Laboratory data

Experiment gives Al2O3 (ceramic, at 1 MHz, 99.5% purity) a static permittivity of 9.7.
Experiment gives CaCO3 (R-3c, calcite, at 75 cm wavelength (about 400 MHz), along c) a static permittivity of 8.
Experiments find that AlN (ceramic, 220 W/m/K grade substrate) has a static permittivity of 8.5.
Experiment gives Ta2O5 (film, 18.6 nm PECVD film on Si) a static permittivity of 24.
Experiment gives LiNbO3 (constant strain, along c) a static permittivity of 28.
Experiments find that Sc2O3 (298 K) has a static permittivity of 13.
Experiment gives ZnO (in the basal plane) a static permittivity of 8.33.
Experiment gives Ca0.66La0.17Nd0.17Ti0.66Ga0.34O3 (ceramic, at 8 GHz) a static permittivity of 44.1.